Researchers measured Mg (99+% purity, 293 K) and found that its linear thermal expansion coefficient is 25.2 10⁻⁶/K.

Researchers measured SiO2 (amorphous, film, ion-beam sputtered, annealed at 550 C) and found that its linear thermal expansion coefficient is 0.522 10⁻⁶/K.

Researchers measured U3Si (bct, mean up to 1070 K) and found that its linear thermal expansion coefficient is 16 10⁻⁶/K.

When W (well annealed, 300 K) is measured, the linear thermal expansion coefficient is 4.44 10⁻⁶/K.

Researchers measured CdTe (F-43m, zinc blende, 300 K) and found that its linear thermal expansion coefficient is 4.9 10⁻⁶/K.

Researchers measured Gd3Sc2Ga3O12 (garnet, Nd-doped laser crystal) and found that its linear thermal expansion coefficient is 7.5 10⁻⁶/K.

Researchers measured ZrO2 (monoclinic, along a) and found that its linear thermal expansion coefficient is 7.16 10⁻⁶/K.

Researchers measured Al4.5Si1.5O9.75 (mullite, along c, 573 to 1273 K) and found that its linear thermal expansion coefficient is 5.7 10⁻⁶/K.

When Nd2O3 (hexagonal, 298 to 1073 K) is measured, the linear thermal expansion coefficient is 11.8 10⁻⁶/K.

When Mo (2800 K) is measured, the linear thermal expansion coefficient is 16.5 10⁻⁶/K.

When Al(OH)3 (hydrargillite, principal expansion coefficient, along principal axis 3) is measured, the linear thermal expansion coefficient is -6 10⁻⁶/K.

When Se (along a, 400 K) is measured, the linear thermal expansion coefficient is 85 10⁻⁶/K.

When Se (hexagonal, along c, 288 to 333 K) is measured, the linear thermal expansion coefficient is -17.89 10⁻⁶/K.

Researchers measured LiNbO3 (R3c, near-stoichiometric composition, along c, 300 K) and found that its linear thermal expansion coefficient is 6 10⁻⁶/K.

Researchers measured AlN (P63mc, powder, wurtzite, along a) and found that its linear thermal expansion coefficient is 2.9 10⁻⁶/K.

Researchers measured HfC (293 K) and found that its linear thermal expansion coefficient is 6.2 10⁻⁶/K.

When SiC (ceramic) is measured, the linear thermal expansion coefficient is 4.15 10⁻⁶/K.

Researchers measured Si3N4 (ceramic, hot pressed, 298 K) and found that its linear thermal expansion coefficient is 2.7 10⁻⁶/K.

When Ir (293 to 1273 K) is measured, the linear thermal expansion coefficient is 7.8 10⁻⁶/K.

When W (Im-3m, bcc, 2300 K) is measured, the linear thermal expansion coefficient is 7.26 10⁻⁶/K.

Researchers measured CrSi2 and found that its linear thermal expansion coefficient is 13 10⁻⁶/K.

When La0.9Sr0.1Ga0.5Ni0.5O3 (perovskite, may include dilation from oxygen loss, 1073 to 1223 K) is measured, the linear thermal expansion coefficient is 25.2 10⁻⁶/K.

Researchers measured Be (hcp, 293 K) and found that its linear thermal expansion coefficient is 11.5 10⁻⁶/K.

When Mo (Im-3m, bcc, 273 to 293 K) is measured, the linear thermal expansion coefficient is 5.35 10⁻⁶/K.

Researchers measured TiO2 (along c, 300 to 673 K) and found that its linear thermal expansion coefficient is 10.1 10⁻⁶/K.

When Sn (body-centered tetragonal) is measured, the linear thermal expansion coefficient is 23.4 10⁻⁶/K.

Researchers measured C (diamond, 1600 K) and found that its linear thermal expansion coefficient is 5.8 10⁻⁶/K.

Researchers measured BeO (ceramic, sintered, approximate) and found that its linear thermal expansion coefficient is 8 10⁻⁶/K.

Researchers measured SrI2 (SrI2-I orthorhombic, along a) and found that its linear thermal expansion coefficient is 15.52 10⁻⁶/K.

When Nb2N (hexagonal) is measured, the linear thermal expansion coefficient is 3.24 10⁻⁶/K.

When Ti0.884Zr0.116 (well-annealed alloy, provisional value, 293 K) is measured, the linear thermal expansion coefficient is 8.3 10⁻⁶/K.

Researchers measured C (pyrolytic carbon, in the basal plane, 293 K) and found that its linear thermal expansion coefficient is 0.1 10⁻⁶/K.